Values from experiment

Measurements on CaSO4 (Cmcm, at 589 nm, anhydrite, middle principal value) yield a refractive index of 1.6.